With a bandgap of around 3.57 eV, LiGaSe₂ is a wide-gap material.

EuSe possesses a bandgap of around 1.8 eV.